Measured properties

CsBr (Pm-3m, CsCl structure, 298 K) was studied experimentally, and its Vickers hardness equals 0.18 GPa.
VC (Fm-3m, B1 (NaCl), MC_x) was studied experimentally, and its Vickers hardness equals 27.2 GPa.
Al2O3 (R-3c, ceramic, α, purity >99.7 wt%, 500 g load, 298 K) was studied experimentally, and its Vickers hardness equals 16.3 GPa.
As measured, Ce0.06Zr0.94O2 (P42/nmc, ceramic, tetragonal, sintered at 1125 C for 3 h, fine-grained) is found to have a Vickers hardness of 9.1 GPa.
ZrC was studied experimentally, and its Vickers hardness equals 24 GPa.
Al66Mn11Ti23 (Meyer hardness, 1.08 HV, load about 2 N) was studied experimentally, and its Vickers hardness equals 2.203 GPa.
As measured, SiO2 (amorphous, fused silica) is found to have a Vickers hardness of 7.5 GPa.
As measured, Al2O3 (ceramic, HV 0.5, purity above 99.9 wt%, 298 K) is found to have a Vickers hardness of 19.3 GPa.
As measured, Al6Si2O13 (ceramic, mullite, 1000 g load, cracked indentations, coarsest grain size, annealed) is found to have a Vickers hardness of 10.4 GPa.
As measured, VC (Fm-3m, (001) face, rocksalt, along [110], 623 K) is found to have a Vickers hardness of 16.61 GPa.
Al2O3 (ceramic, 99.8% pure, fine grain (≤5 µm)) was studied experimentally, and its Vickers hardness equals 19.3 GPa.
As measured, C (Fd-3m, diamond) is found to have a Vickers hardness of 80 GPa.